CsMnCl3 (9R, to 6H, approximate, at high temperature) by measurement -> transition pressure 10 kbar
PdF2 (rutile, to high-pressure cubic PdF2; approximate, 298 K) by measurement -> transition pressure 50 kbar
CeSb (Fm-3m, B1, to slightly distorted B2) by measurement -> transition pressure 85 kbar
Mn2GeO4 (Pnma, olivine, to modified spinel, 1273 K) by measurement -> transition pressure 44 kbar
GaSb by measurement -> transition pressure 62 kbar
ZnS (increasing pressure) by measurement -> transition pressure 162 kbar
CdGeO3 (to garnet, approximate, high-temperature synthesis) by measurement -> transition pressure 10 kbar
PbSe (Pnma, orthorhombic, to CsCl type) by measurement -> transition pressure 160 kbar